SiO2 (quartz, 293 K) | measured | thermal conductivity 7.6 W/(m K)
Er (along c, 200 K) | measured | thermal conductivity 18 W/(m K)
ZrC (1273 K) | measured | thermal conductivity 36 W/(m K)
VB2 (lattice part) | measured | thermal conductivity 13 W/(m K)
KAlSi3O8 (adularia, bulk average, natural mineral, from water-saturated powder) | measured | thermal conductivity 2 W/(m K)
W (298 K) | measured | thermal conductivity 179 W/(m K)
CaMn0.94Ru0.06O3 (330 K) | measured | thermal conductivity 5.4 W/(m K)
CaO (ceramic, sintered, 5-10% porosity, 373 K) | measured | thermal conductivity 14 W/(m K)
Al2O3 (R-3c, sapphire, 100 K) | measured | thermal conductivity 450 W/(m K)
Al2O3 (ceramic, sintered substrate) | measured | thermal conductivity 20 W/(m K)
ZnGeAs2 | measured | thermal conductivity 6.7 W/(m K)
Ti (P63/mmc, hcp, commercially pure) | measured | thermal conductivity 17 W/(m K)